Laboratory data

- InP (approximate): refractive index (experimental) 3.21
- Mg3B2(OH)6(PO4)2(H2O)6 (at 589 nm, lueneburgite, New Mexico specimen, least principal value): refractive index (experimental) 1.522
- CaFe2H8(AsO4)2(MoO4)5(H2O)10 (at 589 nm, betpakdalite, middle principal value): refractive index (experimental) 1.821
- NaLi1.5Al7.5(BO3)3Si6O18(OH)4 (R3m, at 589 nm, elbaite, in the basal plane): refractive index (experimental) 1.646
- NaH2PO4(H2O)2 (at 589 nm, greatest principal value, 298 K): refractive index (experimental) 1.4815
- Fe3(PO4)2(H2O)8 (at 589 nm, vivianite, middle principal value): refractive index (experimental) 1.602
- KH2AsO4 (at 486.1 nm, tetragonal, in the basal plane): refractive index (experimental) 1.5762
- Mg1.28Fe0.72SiO4 (Pnma, at 589 nm, olivine, natural mineral, minor Mn and Ca, middle principal value): refractive index (experimental) 1.733
- CuB(OH)4Cl (P4/n, at 589 nm, bandylite, in the basal plane): refractive index (experimental) 1.691
- TiO2 (at 5500 nm, 298 K): refractive index (experimental) 2.2
- HIO3 (at 640 nm, α, greatest principal value, 293 K): refractive index (experimental) 1.9854
- Si (at 299792 nm, at 1 THz, regular resistivity): refractive index (experimental) 3.416
- K5Nd(SO4)4 (at 589 nm, greatest principal value): refractive index (experimental) 1.584
- TiO2 (P42/mnm, at 589 nm, rutile, mean of principal indices): refractive index (experimental) 2.711
- NH4NO3 (Pnma, at 589 nm, orthorhombic, stable 32 to 84 C, greatest principal value): refractive index (experimental) 1.6
- Al2O3 (film, at 633 nm): refractive index (experimental) 1.69